Reported measurements

composition, source, linear thermal expansion coefficient [10⁻⁶/K]
"BN (polycrystal, pressed, perpendicular to pressing direction)", experimental, 0.57
"Bi (in the basal plane, 20 K)", experimental, 5.9
"Al4.48Si1.52O9.76 (mullite, along a, 573 to 1173 K)", experimental, 3.9
"BeO (ceramic, 99.9% pure, 298 to 1273 K)", experimental, 9
"CaCO3 (R-3c, calcite, in the basal plane, 313 K)", experimental, -5.4
"YBa2Cu3O7 (ceramic, 65% dense, in air, from fit to data, oxygen content falls to 6.97 on heating, 298 to 700 K)", experimental, 15.91
"KBr (Fm-3m, rock-salt, 8 K)", experimental, 0.072
"BaSnO3 (ceramic, cubic, about 95% dense, 300 to 1773 K)", experimental, 9.3
"NaAlSi3O8 (high albite, along b, 297 to 1378 K)", experimental, 6.6
C60 (fullerene), experimental, 20
"Be (P63/mmc, hcp)", experimental, 12.4
"Cu (commercial purity, grade T2)", experimental, 16.4
"La0.6Sr0.4MnO3 (perovskite, temperature range not clearly stated)", experimental, 13
Mg2Sn (100 K), experimental, 9.2
"Al (99.999% purity, 293 K)", experimental, 23
"TlAlSiO4 (powder, ABW, Pc21n axis setting, along b, 298 to 1273 K)", experimental, 0.9